formula, source, linear thermal expansion coefficient [10⁻⁶/K]
"Ni (polycrystal, wrought, commercial purity 99% Ni, 294 to 589 K)", experimental, 14
V (300 K), experimental, 7.8
"SiO2 (amorphous, fused quartz substrate)", experimental, 0.55
"Cu (approximate, 293 K)", experimental, 17